composition, source, heat of fusion [kJ/mol]
CaCl2, experimental, 28.37
V2O5, experimental, 64.5
WCl5, experimental, 20.573
SiO2, experimental, 8.514
Na2CO3, experimental, 29.7
YF3, experimental, 27.9
MoCl4, experimental, 17
TiBr4, experimental, 12.89
"Fe0.947O (wüstite, in equilibrium with iron)", experimental, 31.3
P4O10, experimental, 27.2
Tl2S, experimental, 13
Ge, experimental, 34.74